Measured properties

[lab-measured] (ZrO2)0.92(Y2O3)0.08 (cubic fluorite, mean): linear thermal expansion coefficient = 10.5 10⁻⁶/K
[lab-measured] NaBr: linear thermal expansion coefficient = 43 10⁻⁶/K
[lab-measured] Pt (Fm-3m, fcc, 1200 K): linear thermal expansion coefficient = 11.43 10⁻⁶/K
[lab-measured] BeO (in the basal plane, 301 to 1022 K): linear thermal expansion coefficient = 8.5 10⁻⁶/K